Co (P63/mmc, hcp) by measurement -> Young's modulus 206.8 GPa
Pd (polycrystal, cast, 291 K) by measurement -> Young's modulus 113 GPa
Sb (298 K) by measurement -> Young's modulus 77.9 GPa
Nb (polycrystal, cast niobium, 1670 K) by measurement -> Young's modulus 107 GPa
Gd8.67(SiO4)6O (P63/m, oxyapatite) by measurement -> Young's modulus 153 GPa
Be by measurement -> Young's modulus 310 GPa
H2O (P63/mmc, polycrystal, ice Ih, adiabatic, isotropic average of single-crystal elastic data, 257 K) by measurement -> Young's modulus 9.33 GPa
Al2O3 (ceramic, dense sintered, 298 K) by measurement -> Young's modulus 380 GPa
CaF2 (polycrystal, cubic, 293 K) by measurement -> Young's modulus 108 GPa
In (face-centered tetragonal, 298 K) by measurement -> Young's modulus 11 GPa
LiF ((100) cleavage) by measurement -> Young's modulus 90 GPa
SiC (whisker, tensile along whisker axis) by measurement -> Young's modulus 483 GPa
Zn by measurement -> Young's modulus 120 GPa
GaN ((0001) face, α, 298 K) by measurement -> Young's modulus 330 GPa
Ta (Im-3m, bcc) by measurement -> Young's modulus 184.66 GPa
BiNi0.85Fe0.15O3 by measurement -> Young's modulus 138 GPa
SiC (ceramic, armour-grade tile, density 3.154 g/cm3) by measurement -> Young's modulus 435 GPa
Al (298 K) by measurement -> Young's modulus 70.61 GPa
Si3N4 (P31c, α, along 83.1° from c) by measurement -> Young's modulus 386 GPa
Ru (annealed) by measurement -> Young's modulus 414 GPa
U by measurement -> Young's modulus 208 GPa
AlN (ceramic, hexagonal) by measurement -> Young's modulus 350 GPa
Al (along [111], 298 K) by measurement -> Young's modulus 76 GPa
SiC (ceramic, pressureless sintered, density 3.15 g/cm3) by measurement -> Young's modulus 400 GPa